Reported measurements

Q: What density has been measured for Ca10(SiO4)3(SO4)3(OH)2 (hydroxylellestadite, hexagonal, calculated from X-ray cell)?
A: 3 g/cm³.

Task: give the experimental result for CaMgFe(PO4)2(OH)(H2O)4 (Pcca, segelerite, calculated from unit cell).
Answer: density 2.61 g/cm³